Values from experiment

Measurements on CaSiO3 (wollastonite) yield a density of 2.883 g/cm³.
By experiment, one obtains for Cu (native copper) a density of 8.8 g/cm³.
By experiment, one obtains for ScPO4(H2O)2 (kolbeckite) a density of 2.36 g/cm³.
Measurements on LiAlSi2O6 (spodumene, from specific gravity, natural gem material) yield a density of 3.18 g/cm³.
By experiment, one obtains for CaTm2Se4 (rhombohedral CaHo2Se4 type) a density of 5.93 g/cm³.
By experiment, one obtains for ThSi (orthorhombic, theoretical density) a density of 9.03 g/cm³.
By experiment, one obtains for Mg2SnS4 (orthorhombic, calculated from X-ray cell) a density of 3.237 g/cm³.
By experiment, one obtains for Mo a density of 10.28 g/cm³.
By experiment, one obtains for Bi2S3 (orthorhombic, 298 K) a density of 6.78 g/cm³.
Measurements on NaIO4(H2O)3 yield a density of 3.22 g/cm³.
Measurements on Li2.08Ti0.92In1.08P3O12 (orthorhombic, calculated from X-ray cell) yield a density of 3.35 g/cm³.
By experiment, one obtains for NaI (Fm-3m, rock-salt, Tl-doped) a density of 3.67 g/cm³.